formula, source, bond length [Å]
"CaSi2O5 (mean over octahedral Si site, for Si-O, 298 K)", lab-measured, 1.798
"Cs2PdAs2 (Cmcm, K2PdAs2 type, for Pd-As)", lab-measured, 2.49
"Mg2SiO4 (β (wadsleyite), average, Mg2 site, for Mg-O)", lab-measured, 2.084
"Bi2Sr1.67CaCu2O8 (equatorial, in CuO2 layers, for Cu-O, 300 K)", lab-measured, 1.906
"Sr3B2O6 (rhombohedral, average over eight-coordinate Sr site, for Sr-O)", lab-measured, 2.635
"K2ReH9 (average of terminal Re-H bonds, for Re-H)", lab-measured, 1.68
"NaAlSi3O8 (low albite, mean over T2m tetrahedron, Tiburon, for Si-O)", lab-measured, 1.615
"Ni2SiO4 (olivine, mean of 6 bonds, M2 site, for Ni-O)", lab-measured, 2.1
"Cs7O (shortest, within Cs11O3 cluster, for Cs-Cs)", lab-measured, 3.76
"SiC (amorphous, homonuclear bonds, amorphised by Na ion irradiation, for Si-Si)", lab-measured, 2.35
"ScSb (Fm-3m, NaCl type, for Sc-Sb)", lab-measured, 2.92
"NiBr2(H2O)6 (monoclinic, for Ni-Br)", lab-measured, 2.6
USi (for U-Si), lab-measured, 2.98
"Pt5Se4 (P21/c, shortest, for Pt-Pt)", lab-measured, 2.65
"Sr(OH)2(H2O)8 (Sr to water oxygen, for Sr-O)", lab-measured, 2.6
"NH4HSO4 (P21/c, I, monoclinic, S(1)-O(2), for S-O)", lab-measured, 1.419